Pb0.9Tl0.05Bi0.05 (tunnelling) was studied experimentally, and its electron–phonon coupling constant equals 1.56. Nb0.3Mo0.7 (bcc, from Tc and Debye temperature, mu* = 0.13 assumed, McMillan) was studied experimentally, and its electron–phonon coupling constant equals 0.29. As measured, V3Si (A-15, McMillan) is found to have an electron–phonon coupling constant of 1.12. As measured, Cd (empirical value) is found to have an electron–phonon coupling constant of 0.42. Nb0.1Mo0.9 (Im-3m, bcc, McMillan) was studied experimentally, and its electron–phonon coupling constant equals 0.36. As measured, Cd (from Tc and Debye temperature, mu* = 0.1, McMillan) is found to have an electron–phonon coupling constant of 0.38. Al (fcc, tunnelling) was studied experimentally, and its electron–phonon coupling constant equals 0.381. As measured, Mg2Al3 (R3m, β', Coulomb parameter taken as 0.13, McMillan) is found to have an electron–phonon coupling constant of 0.42.